Q: What diffusion prefactor D0 has been measured for ZnO (oxygen pressure 26.5-30 kPa, for O, 1423 to 1673 K)?
A: 0.1 cm²/s.

Q: What diffusion prefactor D0 has been measured for Ge (for Cu, 973 to 1173 K)?
A: 0.00019 cm²/s.

Task: give the experimental result for Co0.494Ni0.506 (polycrystal, contains 0.1-0.2% Mg, for Ni, 1373 to 1623 K).
Answer: diffusion prefactor D0 0.25 cm²/s

Task: give the experimental result for Mg1.88Fe0.12SiO4 (olivine, chemical diffusion, for Ni, along c, 1422 to 1507 K).
Answer: diffusion prefactor D0 1.1e-05 cm²/s

Task: give the experimental result for Au (dilute, for Al).
Answer: diffusion prefactor D0 0.052 cm²/s

Task: give the experimental result for Cd (P63/mmc, hcp, for Cd, along c).
Answer: diffusion prefactor D0 0.12 cm²/s

Task: give the experimental result for NaF (powder, higher-temperature range, for Na, 823 to 923 K).
Answer: diffusion prefactor D0 16 cm²/s

Q: What diffusion prefactor D0 has been measured for NiAl (β, for In, 1273 to 1673 K)?
A: 0.004 cm²/s.

Q: What diffusion prefactor D0 has been measured for V (for V, 1915 to 2115 K)?
A: 170 cm²/s.

Q: What diffusion prefactor D0 has been measured for Na (polycrystal, for Cd, 273 to 363 K)?
A: 0.37 cm²/s.

Q: What diffusion prefactor D0 has been measured for Co (with ferromagnetic Q(1+0.109s^2), for C, 976 to 1673 K)?
A: 0.076 cm²/s.

Task: give the experimental result for MgAl2O4 (for Cr).
Answer: diffusion prefactor D0 0.025 cm²/s

Q: What diffusion prefactor D0 has been measured for ZrO2 (oxygen pressure 0.4 atm, for O, 1073 to 1273 K)?
A: 0.0097 cm²/s.

Task: give the experimental result for Ta (for O, 373 to 1673 K).
Answer: diffusion prefactor D0 0.019 cm²/s

Q: What diffusion prefactor D0 has been measured for Pb (Fm-3m, fcc, for Pb)?
A: 1.3 cm²/s.

Q: What diffusion prefactor D0 has been measured for Ta (for Y, 1473 to 1773 K)?
A: 0.12 cm²/s.

Task: give the experimental result for Fe0.735Ni0.25Mo0.015 (for Fe, 1273 to 1473 K).
Answer: diffusion prefactor D0 43 cm²/s

Task: give the experimental result for Fe (Im-3m, bcc, delta-ferrite, for Fe).
Answer: diffusion prefactor D0 92 cm²/s

Task: give the experimental result for CaAl2Si2O8 (anorthite, An 96 composition, for O, 673 to 1073 K).
Answer: diffusion prefactor D0 1.5e-07 cm²/s

Task: give the experimental result for SrF2 (Fm-3m, fluorite, intrinsic, for Sr).
Answer: diffusion prefactor D0 11000 cm²/s

Task: give the experimental result for Fe2SiO4 (olivine, M1 site, for Mg, 1173 to 1373 K).
Answer: diffusion prefactor D0 0.015 cm²/s

Q: What diffusion prefactor D0 has been measured for Ti0.66Nb0.34 (for Nb, 1333 to 2023 K)?
A: 0.0096 cm²/s.

Task: give the experimental result for KBr (for Xe, 290 to 570 K).
Answer: diffusion prefactor D0 10 cm²/s

Task: give the experimental result for Mg2SiO4 (forsterite, for O, along a, 1745 to 2007 K).
Answer: diffusion prefactor D0 0.029 cm²/s

Q: What diffusion prefactor D0 has been measured for Cd (P63/mmc, hcp, for Cd)?
A: 0.18 cm²/s.

Task: give the experimental result for Ge (for Zn).
Answer: diffusion prefactor D0 10 cm²/s

Task: give the experimental result for Co (chemical diffusion, 0.5 at.% W, for W, 1373 to 1573 K).
Answer: diffusion prefactor D0 0.008 cm²/s

Task: give the experimental result for Cd (for In, along c, 433 to 573 K).
Answer: diffusion prefactor D0 0.1 cm²/s

Q: What diffusion prefactor D0 has been measured for Ti (polycrystal, β, for W, 1173 to 1523 K)?
A: 0.0036 cm²/s.

Q: What diffusion prefactor D0 has been measured for Mo (polycrystal, for C, 1533 to 2283 K)?
A: 0.01 cm²/s.

Q: What diffusion prefactor D0 has been measured for Fe (α (bcc), for Fe, 1067 to 1168 K)?
A: 121 cm²/s.

Task: give the experimental result for Fe (Im-3m, bcc, tracer diffusivity in ferrite, for C).
Answer: diffusion prefactor D0 0.0062 cm²/s